Values from experiment

composition & method & saturation moment per atom [μB] \\
\hline
Gd3Fe5O12 (Ia-3d, garnet) & experiment & 0.8 \\
ErCo4B & experiment & 0.908 \\
Ba2Ni2Fe12O22 (Y-type, 0 K) & experiment & 0.166 \\
Ni (saturation, extrapolated to 0 K) & experiment & 0.606 \\
GdNi2 (cubic Laves) & experiment & 2.37 \\
Yb2V2O7 (Fd-3m, pyrochlore, fields up to 1.5 T, 4.2 K) & experiment & 0.487 \\
MgAl0.3Fe1.7O4 (ceramic, furnace cooled in flowing air, at 110 K, 110 K) & experiment & 0.177 \\
Th2Fe14B (4.2 K) & experiment & 1.78 \\
Sm3Fe5O12 (Ia-3d, garnet, spontaneous moment extrapolated to 0 K, 0 K) & experiment & 0.235 \\
Co2MnSn (Fm-3m, L2_1) & experiment & 1.2 \\
Ni0.533Pt0.467 (chemically disordered) & experiment & 0.06 \\
Ni (Fm-3m, film, fcc, strained 62 Å layer between Cu layers on Si(001), 298 K) & experiment & 0.54 \\